{"formula": "BPO4 (powder)", "source": "lab-measured", "unit cell": "a = 4.33 Å"}
{"formula": "Cs2NaGdCl6 (Fm-3m, elpasolite (cubic K2NaAlF6 type))", "source": "lab-measured", "unit cell": "a = 10.792 Å"}